Values from experiment

Experiment gives Cr a shear modulus of 116 GPa.